Experimental results

## Y2O3
Measured results
cohesive energy: 6.92 eV per atom

## BiBr3
Measured results
cohesive energy: 1.96 eV per atom

## Co (sublimation energy)
Measured results
cohesive energy: 4.43 eV per atom

## Cs (Im-3m, bcc)
Measured results
cohesive energy: 0.804 eV per atom

## GeO2 (hexagonal, 0 K)
Measured results
cohesive energy: 4.9094 eV per atom

## Tl
Measured results
cohesive energy: 1.8 eV per atom

## Ti10O19 (0 K)
Measured results
cohesive energy: 6.5508 eV per atom

## MnO2 (tetragonal, 0 K)
Measured results
cohesive energy: 4.4716 eV per atom

## Mg (heat of sublimation at 25 C, 298 K)
Measured results
cohesive energy: 1.56 eV per atom

## W
Measured results
cohesive energy: 8.66 eV per atom

## S (0 K)
Measured results
cohesive energy: 2.86 eV per atom

## Pt (heat of atomization)
Measured results
cohesive energy: 5.85 eV per atom

## BeO (hexagonal, 0 K)
Measured results
cohesive energy: 6.0403 eV per atom

## Er (hexagonal)
Measured results
cohesive energy: 3.29 eV per atom

## MgO (atomization enthalpy at 298 K, from measured heats, 298 K)
Measured results
cohesive energy: 5.2 eV per atom

## Ag (0 K)
Measured results
cohesive energy: 2.95 eV per atom

## Au (heat of sublimation to atoms)
Measured results
cohesive energy: 3.8 eV per atom

## CuCl2
Measured results
cohesive energy: 2.85 eV per atom

## Ag (heat of sublimation, read off a published curve)
Measured results
cohesive energy: 3.1 eV per atom

## Mn (sublimation energy)
Measured results
cohesive energy: 2.94 eV per atom

## Co (298 K)
Measured results
cohesive energy: 4.4 eV per atom

## Tl (298 K)
Measured results
cohesive energy: 1.86 eV per atom

## Tb (0 K)
Measured results
cohesive energy: 4.1 eV per atom

## Au (heat of sublimation)
Measured results
cohesive energy: 3.92 eV per atom

## ZrO2 (atomization enthalpy at 298 K, from measured heats, 298 K)
Measured results
cohesive energy: 7.59 eV per atom

## Be (P63/mmc, hcp)
Measured results
cohesive energy: 3.32 eV per atom

## PbCl2
Measured results
cohesive energy: 2.74 eV per atom

## Cu
Measured results
cohesive energy: 3.49 eV per atom

## Li2Se
Measured results
cohesive energy: 3.34 eV per atom

## Si (diamond)
Measured results
cohesive energy: 4.55 eV per atom

## AlH3
Measured results
cohesive energy: 2.67 eV per atom

## BN (bulk 3D crystal)
Measured results
cohesive energy: 6.68 eV per atom